[experimental] Al2Si4O10(OH)2 (pyrophyllite, approximate, natural mineral): density = 2.8 g/cm³
[experimental] Fe2O3 (R-3c, hematite, specific gravity): density = 5.2 g/cm³
[experimental] KAlSi3O8 (C2/m, sanidine): density = 2.6 g/cm³
[experimental] Cs (Im-3m, bcc, 263 K): density = 1.9 g/cm³
[experimental] Dy7C2I12 (R-3, 293 K): density = 6.2 g/cm³
[experimental] LuI3 (R-3): density = 5.7 g/cm³
[experimental] Pb3P2S8 (cubic): density = 4.8 g/cm³
[experimental] Ir (specific gravity relative to water at 4 C): density = 22 g/cm³
[experimental] Co (initial density of shock-test sample): density = 8.8 g/cm³
[experimental] CaO2(H2O)8 (tetragonal): density = 1.7 g/cm³
[experimental] Mg0.9865In0.0135 (hexagonal, 78 K): density = 1.8 g/cm³
[experimental] TiH2 (fcc): density = 3.8 g/cm³
[experimental] Y5Si4: density = 4.5 g/cm³
[experimental] NiS: density = 5.6 g/cm³
[experimental] SiC (moissanite, given as specific gravity): density = 3.2 g/cm³
[experimental] KSCN (293 to 298 K): density = 1.9 g/cm³
[experimental] Ca2SiO4 (monoclinic (belite)): density = 3.3 g/cm³
[experimental] PBr5: density = 3.6 g/cm³
[experimental] Y3Al5O12 (cubic): density = 4.5 g/cm³
[experimental] NH4Co(NH3)2(NO2)4: density = 2 g/cm³
[experimental] Be(NO3)2(H2O)3 (298 K): density = 1.6 g/cm³
[experimental] Zn4Si2O7(OH)2(H2O) (hemimorphite): density = 3.5 g/cm³
[experimental] TiC (theoretical density): density = 4.9 g/cm³
[experimental] K2SO4 (Pnma, arcanite, 298 K): density = 2.7 g/cm³
[experimental] MnFe2O4 (jacobsite): density = 4.8 g/cm³
[experimental] CaCrO4 (I41/amd, chromatite, from unit cell): density = 3.1 g/cm³
[experimental] Al2S3 (X-ray density): density = 2.3 g/cm³
[experimental] NH4Cr(SO4)2(H2O)12 (Pa-3): density = 1.7 g/cm³
[experimental] BaLaTh(VO4)3 (P21/c, monazite type, directly measured, not X-ray): density = 5.5 g/cm³
[experimental] RuO2: density = 7 g/cm³
[experimental] GaCl2: density = 2.7 g/cm³
[experimental] Nd (293 K): density = 7 g/cm³